Values from experiment

formula	density (experimental) [g/cm³]
K3Na(UO2)(CO3)3(H2O) (P-62c, grimselite, measured specific gravity)	3.3
CaAlSiN3 (Cmc21, Eu2+-activated phosphor)	3.26
MoSi2 (ceramic, true density)	6.2
Ca3Al2As4 (C2/c, X-ray density)	3.71
Zn3(PO4)2(H2O)4 (α)	3.04
(NH4)2Zn(SO4)2(H2O)6 (298 K)	1.931
K6Si2Te6 (monoclinic, calculated from X-ray cell)	3.37
Yb (β, β phase)	6.54